Reported measurements

Task: give the experimental result for NiS (R3m, millerite, natural crystal, about 1.9% Fe and 0.4% Co on Ni site).
Answer: unit cell a = 9.619 Å, c = 3.15 Å